Experimental results

## CuBr2 (298 K)
Measured results
formation enthalpy: -33.4 kcal/mol

## MnSiO3 (298 K)
Measured results
formation enthalpy: -302.5 kcal/mol

## Y(OH)3 (298 K)
Measured results
formation enthalpy: -339.5 kcal/mol

## NiSO4(H2O)4 (298 K)
Measured results
formation enthalpy: -502.9 kcal/mol

## Sn2S3 (298 K)
Measured results
formation enthalpy: -63 kcal/mol

## Ce2S3 (recalculated from published reaction heats, 298 K)
Measured results
formation enthalpy: -284.4 kcal/mol

## SrMoO4 (298 K)
Measured results
formation enthalpy: -369.8 kcal/mol

## SeCl4 (298 K)
Measured results
formation enthalpy: -46.1 kcal/mol

## NaTl (298 K)
Measured results
formation enthalpy: -9 kcal/mol

## K4Mo(OH)4(CN)4(H2O)6
Measured results
formation enthalpy: -803.6 kcal/mol

## MnI2(H2O)4 (298 K)
Measured results
formation enthalpy: -327.5 kcal/mol

## AlCl3(H2O)6 (298 K)
Measured results
formation enthalpy: -641.1 kcal/mol